Values from experiment

composition	electron–phonon coupling constant (experimental)
BaFe2As2	0.15
Zr0.64W0.36 (amorphous, film, from measured Tc, mu* = 0.13, Debye temperature scaled from Zr3Rh, McMillan)	0.67
K (point-contact (transport-like) lambda, free-electron model)	0.11
Sn (point-contact (transport-like) lambda, free-electron model)	0.71
Cu (film, from electron relaxation time, Debye phonon spectrum assumed, 298 K)	0.08
V (without spin-fluctuation correction, tunnelling)	0.82
Ag0.63Al0.37	0.295
Zr70Pd30 (amorphous, from McMillan equation with mu* = 0.13, McMillan)	0.61
Nb3Al (Pm-3n, A15, unirradiated, Allen-Dynes equation from measured Tc, mu* 0.1, McMillan)	1.4
Re (from Tc and Debye temperature, mu* = 0.13, McMillan)	0.46
Nb (from proximity junction analysis, tunnelling)	1.04
Ru (P63/mmc, hcp)	0.38
Ti (from Tc and Debye temperature, mu* = 0.13, McMillan)	0.38
V (film, from relaxation rate using literature mean-square phonon frequency, 298 K)	0.8
V3Ga0.2Si0.8 (A15)	0.67